Bi (rhombohedral, first listed transition, to unspecified high-pressure form, 298 K) was studied experimentally, and its transition pressure equals 26 kbar.
PbF2 (fluorite, to alpha-PbCl2 type, static) was studied experimentally, and its transition pressure equals 4 kbar.
Si (Fd-3m, diamond, to white Sn structure) was studied experimentally, and its transition pressure equals 110 kbar.
As measured, SnTe (Fm-3m, NaCl type, to orthorhombic SnS type) is found to have a transition pressure of 18 kbar.
As measured, BaF2 (Fm-3m, fluorite, to orthorhombic alpha-PbCl2 structure, 298 K) is found to have a transition pressure of 23 kbar.
Cs (Fm-3m, fcc (Cs III), to tetragonal Cs IV) was studied experimentally, and its transition pressure equals 43 kbar.
BN (hexagonal (α-BN), to wurtzite, threshold of direct conversion, approximate, 298 K) was studied experimentally, and its transition pressure equals 125 kbar.
SiO2 (coesite, to stishovite (rutile type), 1573 K) was studied experimentally, and its transition pressure equals 100 kbar.